Measured properties

H2O (at 589 nm, ice, mean over optical directions) | experimental | refractive index 1.309
MgCO3(H2O)3 (P21/c, at 589 nm, nesquehonite, least principal value) | experimental | refractive index 1.412